{"formula": "WSi2 (I4/mmm, tetragonal, MoSi2 type, along c, 298 K)", "source": "measured", "resistivity [μΩ cm]": 12.9}